- Be2(OH)(BO3) (hambergite): unit cell (experimental) a = 9.75 Å, b = 12.2 Å, c = 4.43 Å
- Mn (γ, tetragonal, stabilized at room temperature): unit cell (experimental) a = 3.784 Å
- Cd5(PO4)3F (apatite): unit cell (experimental) a = 9.3 Å, c = 6.63 Å
- SnS2 (P63mc, berndtite-4H): unit cell (experimental) a = 3.65 Å, c = 11.8 Å
- AlP (cF8): unit cell (experimental) a = 5.43 Å
- Ca3Si2O4(OH)6 (afwillite, Ia setting): unit cell (experimental) a = 13.23 Å, b = 5.632 Å, c = 11.68 Å
- Gd2Fe17 (hexagonal): unit cell (experimental) a = 8.496 Å, c = 8.345 Å
- Li2TiO3 (Fd-3m, γ, rock salt variant): unit cell (experimental) a = 8.285 Å
- PdSn3: unit cell (experimental) a = 6.47 Å, b = 6.5 Å, c = 17.2 Å
- TiS2 (P-3m1): unit cell (experimental) a = 3.404 Å
- AlCu2Mn (cF16): unit cell (experimental) a = 5.98 Å
- Sr4Ti3O10 (Ruddlesden-Popper n=3): unit cell (experimental) a = 3.9 Å
- CrPd (P4/mmm, CuAu I type (L1_0)): unit cell (experimental) a = 3.879 Å, c = 3.802 Å
- SrFe0.67Ti0.33O3 (R3m, powder, rhombohedral perovskite, annealed in air, hexagonal axes, 298 K): unit cell (experimental) a = 5.49 Å, c = 6.759 Å
- ZnTe2 (P-3m1, CdI2 type, high-pressure phase): unit cell (experimental) a = 3.98 Å, c = 5.25 Å
- Mg1.65Fe0.7Ti0.65O4 (Fd-3m, spinel): unit cell (experimental) a = 8.431 Å
- GeI2 (P-3m1, CdI2 type): unit cell (experimental) a = 4.245 Å
- BaInF5 (SrFeF5 type): unit cell (experimental) a = 7.593 Å, b = 7.718 Å, c = 15.575 Å
- Ce0.4Pr0.6Al2: unit cell (experimental) a = 8.04 Å
- NH4Br (Fm-3m, NaCl type, high-temperature phase, above 138 C): unit cell (experimental) a = 6.9 Å
- KLa(WO4)2 (I41/a, scheelite): unit cell (experimental) a = 5.42 Å, c = 12.08 Å
- Cd4SiS6 (monoclinic): unit cell (experimental) a = 12.332 Å, b = 7.05 Å, c = 12.356 Å
- V (bcc): unit cell (experimental) a = 3.026 Å
- Ge (Fd-3m, diamond): unit cell (experimental) a = 5.7 Å
- CuScO2 (P63/mmc, delafossite, 2H): unit cell (experimental) a = 3.223 Å, c = 11.413 Å
- DyBa2Cu3O7 (nominal O7): unit cell (experimental) a = 3.83 Å
- La2O2SO4 (orthorhombic): unit cell (experimental) c = 13.72 Å
- U (β, tetragonal, 973 K): unit cell (experimental) a = 10.75 Å, c = 5.65 Å
- PtFe3N (cubic, 293 K): unit cell (experimental) a = 3.857 Å
- Cu0.82Al0.82Sn1.18S4 (cubic): unit cell (experimental) a = 10.213 Å
- NaTaO3 (powder, orthorhombic perovskite, Pbnm): unit cell (experimental) a = 5.487 Å, b = 5.527 Å, c = 7.799 Å
- SrCrO3 (cubic perovskite): unit cell (experimental) a = 3.818 Å